Reported measurements

Experiment gives YVO4 (Nd-doped, in the basal plane) a refractive index of 2. Experiment gives NH4Al(SO4)2(H2O)12 (at 486.1 nm, cubic (ammonia alum)) a refractive index of 1.5. Experiment gives Ge (infrared, 2-15 um and beyond 30 um window range) a refractive index of 4. Experiments find that GaAs (infrared) has a refractive index of 3.3. Experiment gives Si (film, infrared transparent range) a refractive index of 3.5. Experiment gives Ni(NO3)2(H2O)6 (greatest principal value) a refractive index of 1.6. Experiment gives LiAlSi2O6 (at 589 nm, γ-spodumene (β-quartz type), flux grown, slightly silica-deficient, 0.4-0.5 wt.% V, least principal value) a refractive index of 1.5. Experiment gives Fe2SiO4 (at 589 nm, least principal value) a refractive index of 1.8. Experiments find that Cs4Th(NCS)8 (at 589 nm, greatest principal value) has a refractive index of 1.7. Experiment gives FeSO4(H2O)7 (at 589 nm, melanterite) a refractive index of 1.5. Experiment gives CeO2 a refractive index of 2.4. Experiment gives Au (film, at 1000 nm, vacuum-deposited thin film) a refractive index of 0.18. Experiment gives BeAl2O4 (at 589 nm, chrysoberyl, single listed value) a refractive index of 1.8. Experiment gives S (at 589 nm, α, rhombic, middle principal value, 298 K) a refractive index of 2. Experiments find that NH4H2PO4 (at 300 nm, tetragonal, along c) has a refractive index of 1.5. Experiments find that Al2SiO5 (at 589 nm, sillimanite, least principal value) has a refractive index of 1.7. Experiment gives Ni (at 600 nm, 298 K) a refractive index of 1.9. Experiments find that CaAl2Si2O8 (at 589 nm, orthorhombic anorthite, greatest principal value) has a refractive index of 1.6. Experiments find that LiNbO3 has a refractive index of 2.3. Experiment gives SiC (4H) a refractive index of 2.7. Experiment gives NiO (below the gap) a refractive index of 2.3. Experiments find that CaTiSiO5 (at 589 nm, sphene, single value) has a refractive index of 1.9. Experiment gives CdGeAs2 (at 10600 nm, along c, 293 K) a refractive index of 3.6. Experiment gives HoFeO3 (at 502200 nm, orthoferrite, at 597 GHz, along b, 300 K) a refractive index of 4.8. Experiment gives KCa4Si8O20(OH)(H2O)8 (at 589 nm, hydroxyapophyllite, along c) a refractive index of 1.5. Experiment gives (NH4)3IrCl6(H2O) (at 589 nm, least principal value) a refractive index of 1.7. Experiments find that Mg5Fe2Si8O22F2 (at 589 nm, greatest principal value) has a refractive index of 1.6. Experiment gives Si2ON2 (amorphous, film) a refractive index of 1.8. Experiments find that CaV6O16(H2O)9 (at 589 nm, metahewettite, least principal value) has a refractive index of 1.7. Experiment gives KB5O8(H2O)4 (Aea2, at 589 nm, santite, greatest principal value) a refractive index of 1.5. Experiment gives Zn2(AsO4)(OH) (at 589 nm, adamite, natural crystal from Mapimi; indices vary with composition, least principal value) a refractive index of 1.7. Experiment gives Zn2(AsO4)(OH) (Pnnm, at 589 nm, adamite, middle principal value) a refractive index of 1.7.